Values from experiment

[experimental] Fe (amorphous, film, for Fe-Fe): bond length = 2.46 Å